Values from experiment

Al2SiO5 (sillimanite, 298 K) | measured | elastic constant C13 83 GPa
MgSiO3 (perovskite, adiabatic, 298 K) | measured | elastic constant C13 147 GPa